Au (273.15 K) | experimental | resistivity 2.052 μΩ cm
Tc | experimental | resistivity 18 μΩ cm